Laboratory data

BeO (ceramic, α, at 1 MHz, 99.5% pure, density 2.90 g/cm3, 298 K) by measurement -> static permittivity 6.7
KNbO3 (orthorhombic, eps11, clamped, along a, 298 K) by measurement -> static permittivity 37